{"formula": "MgO (periclase, adiabatic, 298 K)", "source": "lab-measured", "bulk modulus [GPa]": 160}
{"formula": "MgGa2O4 (spinel, derived from measured elastic stiffnesses, 298 K)", "source": "lab-measured", "bulk modulus [GPa]": 192}
{"formula": "Ba0.075Sr0.025Yb0.1Co4Sb12 (Im-3, polycrystal, skutterudite, 99.4% dense, 298 K)", "source": "lab-measured", "bulk modulus [GPa]": 86}
{"formula": "Al2SiO5 (Pnnm, andalusite, Reuss average of single-crystal stiffnesses)", "source": "lab-measured", "bulk modulus [GPa]": 158}
{"formula": "SiO2 (P42/mnm, stishovite, isothermal, 298 K)", "source": "lab-measured", "bulk modulus [GPa]": 291}
{"formula": "CaO (Fm-3m, polycrystal, lime, isothermal, 98% dense, 298 K)", "source": "lab-measured", "bulk modulus [GPa]": 104.9}
{"formula": "SiO2 (quartz)", "source": "lab-measured", "bulk modulus [GPa]": 35}
{"formula": "Co (P63/mmc, hcp)", "source": "lab-measured", "bulk modulus [GPa]": 191.4}
{"formula": "Be3Al2Si6O18 (P6/mcc, beryl, adiabatic, sample of density 2.724 g/cm3, Hill average from single-crystal elastic constants, 298 K)", "source": "lab-measured", "bulk modulus [GPa]": 176.57}
{"formula": "KCa2Nb3O10 (powder, orthorhombic layered perovskite, from linear compressibilities, no pressure medium, 298 K)", "source": "lab-measured", "bulk modulus [GPa]": 68.5}
{"formula": "SnO2 (P42/mnm, cassiterite, isothermal, K' assumed 7)", "source": "lab-measured", "bulk modulus [GPa]": 218}
{"formula": "SiH4", "source": "lab-measured", "bulk modulus [GPa]": 7.8}
{"formula": "Au", "source": "lab-measured", "bulk modulus [GPa]": 173}
{"formula": "Se (amorphous, 293 K)", "source": "lab-measured", "bulk modulus [GPa]": 9.6}
{"formula": "LiBr", "source": "lab-measured", "bulk modulus [GPa]": 24.3}
{"formula": "Nd (hexagonal)", "source": "lab-measured", "bulk modulus [GPa]": 31.8}
{"formula": "Fe (220 K)", "source": "lab-measured", "bulk modulus [GPa]": 169.2}
{"formula": "NaCl (adiabatic)", "source": "lab-measured", "bulk modulus [GPa]": 25.2}
{"formula": "FeS2 (pyrite, from single-crystal elastic constants)", "source": "lab-measured", "bulk modulus [GPa]": 143}
{"formula": "TlCdF3 (Pm-3m, cubic perovskite, adiabatic, from single-crystal elastic constants, 298 K)", "source": "lab-measured", "bulk modulus [GPa]": 60.93}
{"formula": "Fe3O4 (magnetite, isothermal)", "source": "lab-measured", "bulk modulus [GPa]": 181}
{"formula": "CuInTe2 (I-42d, chalcopyrite)", "source": "lab-measured", "bulk modulus [GPa]": 36}
{"formula": "AgCl (from single-crystal elastic constants, 160 K)", "source": "lab-measured", "bulk modulus [GPa]": 47.4}
{"formula": "Mg10Si3O18H4 (superhydrous phase B, 300 K)", "source": "lab-measured", "bulk modulus [GPa]": 132}